Values from experiment

## CsNiF3 (ferromagnetic chains along c, antiferromagnetic interchain coupling)
Lab-measured results
magnetic order: antiferromagnetic

## Ga0.937Mn0.063N (film)
Lab-measured results
magnetic order: ferromagnetic